Cs2Hg3S4 has a 2.81 eV forbidden gap.

With a forbidden gap of around 2.13 eV, HgI2 (tetragonal) is a semiconductor.